Measured properties

According to lab measurements, SiO2 (α-cristobalite, cubic) has a melting point of 1713 °C.
According to lab measurements, HfB2 (P6/mmm, ZrB2 type, hexagonal) has a melting point of 3240 °C.
In the laboratory, Ca3SiO5 (R) shows a melting point of 2070 °C.
According to lab measurements, Y has a melting point of 1509 °C.
According to lab measurements, B (crystalline) has a melting point of 2050 °C.
In the laboratory, Ca0.95Yb0.05F2.05 (Fm-3m, ceramic, fluorite) shows a melting point of 1417 °C.
According to lab measurements, YB4 (tetragonal, approximate) has a melting point of 2800 °C.
According to lab measurements, BaTiSi2O7 has a melting point of 1248 °C.